AgInTe2 has a band gap of 0.96 eV.

The band gap in CuTeI amounts to around 1.4 eV.